[experimental] Zr0.2Nb0.8 (approximate maximum along Zr-Nb edge, composition approximate): superconducting temperature = 11 K
[experimental] CaPd2Bi2 (CaBe2Ge2 type): superconducting temperature = 2.6 K
[experimental] Nb: superconducting temperature = 9.1 K
[experimental] Pb (zero magnetic field): superconducting temperature = 7.175 K
[experimental] CaAlSi (5-fold stacked AlB2-like superstructure): superconducting temperature = 6 K
[experimental] Hg0.8Tl0.2Ba2Ca2Cu3O8 (Hg-1223, oxygen excess of unstated delta): superconducting temperature = 138 K
[experimental] Ga: superconducting temperature = 1.13 K
[experimental] Tl2Ba2Ca3Cu4O12 (Tl-2234, highest reported, optimized doping, nominal oxygen content): superconducting temperature = 119 K
[experimental] In2Bi: superconducting temperature = 5.6 K
[experimental] Ga (film, thin film, value depends on deposition temperature): superconducting temperature = 7.2 K
[experimental] Ga (film): superconducting temperature = 8.4 K
[experimental] Bi2Sr2Ca2Cu3O10 (Bi2223, oxygen content 10+y): superconducting temperature = 110 K